Laboratory data

Task: give the experimental result for Bi (R-3m, at 640 nm, R2, higher of two polarisations).
Answer: reflectance 69 %